Values from experiment

formula, source, band gap [eV]
"Si3N4 (amorphous, film, 300 K)", lab-measured, 5.3
Ga0.51In0.49P, lab-measured, 1.96
AlN (approximate), lab-measured, 6.0
"PbTe (Fm-3m, NaCl type, approximate value)", lab-measured, 0.3
"GaAs (direct, high purity, 298 K)", lab-measured, 1.42
"GaSb (F-43m, zincblende, direct)", lab-measured, 0.81
"In2O3(ZnO)9 (lamellar, wurtzite-type ZnO slabs interspersed with InO3 lamella)", lab-measured, 2.7
Cu2ZnSnSe4 (approximate value), lab-measured, 1.1
"ZnSe (F-43m, zincblende)", lab-measured, 2.6
"AlAs (indirect, 300 K)", lab-measured, 2.17
GaSe (hexagonal), lab-measured, 1.9
GeS (direct), lab-measured, 1.65
CaS (indirect), lab-measured, 4.4
"Mg2Ge (indirect, 0 K)", lab-measured, 0.57
"GaP (indirect, 300 K)", lab-measured, 2.27
"ZnSe (cubic, direct, 4.2 K)", lab-measured, 2.82
"TiO2 (approximate, 300 K)", lab-measured, 3.0
"SrTiO3 (Pm-3m, cubic perovskite)", lab-measured, 3.2
Al2S3 (hexagonal), lab-measured, 4.1
"Cu1.95Zn1.1Sn0.96Se4 (I-4, powder, kesterite, transient surface photovoltage, 193 K)", lab-measured, 1.0
"AlN (listed as indirect, 298 K)", lab-measured, 5.9
"ZnSe (direct, 300 K)", lab-measured, 2.7
"CuGaS2 (I-42d, polycrystal, chalcopyrite, direct, photoacoustic spectroscopy, 300 K)", lab-measured, 2.48
LaMnO3, lab-measured, 1.0